By experiment, one obtains for LaF3 (250 K) a thermal conductivity of 5.4 W/(m K).
By experiment, one obtains for Pb (solid at melting point) a thermal conductivity of 30 W/(m K).
Measurements on Si3N4 (hexagonal, 293 K) yield a thermal conductivity of 11.7 W/(m K).
Measurements on Zn (P63/mmc, hcp, solid at melting point, 692.7 K) yield a thermal conductivity of 96.2 W/(m K).
Measurements on Fe0.879Si0.121 (6.5 wt% Si alloy, 304 K) yield a thermal conductivity of 18.8 W/(m K).
By experiment, one obtains for Cr0.639Ti0.361 (Fd-3m, C15 Laves, Ti-rich edge of Laves phase in diffusion couple, heat capacity estimated) a thermal conductivity of 20 W/(m K).
By experiment, one obtains for Fe (pure, 293 K) a thermal conductivity of 74.7 W/(m K).
By experiment, one obtains for Al2O3 (corundum, along a, 298 K) a thermal conductivity of 32.3 W/(m K).
Measurements on Mo (>99% pure) yield a thermal conductivity of 142 W/(m K).
Measurements on SiO2 (amorphous, 173 K) yield a thermal conductivity of 1.05 W/(m K).
By experiment, one obtains for Y2Si2O7 (ceramic, β, sintered at 1400 C, 473 K) a thermal conductivity of 3.85 W/(m K).
By experiment, one obtains for Zr (P63/mmc, α (hcp), 300 to 800 K) a thermal conductivity of 22 W/(m K).
By experiment, one obtains for MgO (0% porosity, 1273 K) a thermal conductivity of 6.69 W/(m K).
By experiment, one obtains for C (P63/mmc, graphite, in the basal plane, 300 K) a thermal conductivity of 1960 W/(m K).
By experiment, one obtains for Cu (approximate, near room temperature, 298 K) a thermal conductivity of 400 W/(m K).
By experiment, one obtains for Al2O3 (corrected to zero porosity, 373 K) a thermal conductivity of 30.3 W/(m K).